## La3Ga5SiO14 (P321, langasite, 1224 K)
Lab-measured results
elastic constant C14: 11 GPa

## MgCO3 (magnesite, 298 K)
Lab-measured results
elastic constant C14: -19 GPa